Reported measurements

formula & method & electron mobility [cm²/(V s)] \\
\hline
Bi1.04Cu1.05Se0.99Cl0.01O (1.8e+18 carriers per cm³, n-type at this temperature, mixed conduction, Hall, 573 K) & experiment & 1.4 \\
GaN (film, 2e+19 carriers per cm³, approximate, undoped n-type, MOCVD on sapphire without buffer layer, Hall) & experiment & 50 \\
InP (film, 1.2e+18 carriers per cm³, Se-doped n-type LPE layer, Hall, 77 K) & experiment & 1676 \\
InSb (F-43m, zincblende, donor density about 1e15 cm-3, 77 K) & experiment & 400000 \\